Laboratory data

When Cu (Fm-3m, fcc, mean over 0-100 C, 273 to 373 K) is measured, the heat capacity is 24.8 J/(mol K).
When BN (cubic) is measured, the heat capacity is 15.6 J/(mol K).
Researchers measured Te (300 K) and found that its heat capacity is 25.07 J/(mol K).
Researchers measured Hg2F2 (I4/mmm, 298.15 K) and found that its heat capacity is 100.3 J/(mol K).
Researchers measured AlAs (cubic, 300 K) and found that its heat capacity is 45.8 J/(mol K).
When MgAl2O4 (spinel) is measured, the heat capacity is 114 J/(mol K).
Researchers measured UAs2 (298.15 K) and found that its heat capacity is 79.96 J/(mol K).
When Mo (bcc, mean over 0-100 C, 273 to 373 K) is measured, the heat capacity is 24.1 J/(mol K).
When KClO4 (298 K) is measured, the heat capacity is 112 J/(mol K).
Researchers measured Fe (α, 298 K) and found that its heat capacity is 25.06 J/(mol K).
Researchers measured LaPO4 (298 K) and found that its heat capacity is 101.55 J/(mol K).
Researchers measured La (hexagonal, 298 K) and found that its heat capacity is 27.4 J/(mol K).